Values from experiment

[measured] SiO2 (quartz, right-handed quartz, 298 K): piezoelectric coefficient e14 = 0.041 C/m²
[measured] GaP (F-43m, zinc blende): piezoelectric coefficient e14 = -0.1 C/m²
[measured] InP (F-43m, zincblende, magnitude only, sign not determined; Cr-doped n-type, 300 K): piezoelectric coefficient e14 = 0.04 C/m²
[measured] AlSb (F-43m, zincblende, 300 K): piezoelectric coefficient e14 = 0.068 C/m²
[measured] InP (F-43m, zincblende, Fe-doped, 300 K): piezoelectric coefficient e14 = -0.083 C/m²
[measured] TeO2 (tetragonal 422): piezoelectric coefficient e14 = 0.22 C/m²
[measured] GaP (F-43m, zincblende): piezoelectric coefficient e14 = -0.15 C/m²
[measured] AlPO4: piezoelectric coefficient e14 = 0.15 C/m²
[measured] SiO2 (α-quartz, right-handed, IEEE 1978 convention): piezoelectric coefficient e14 = 0.039 C/m²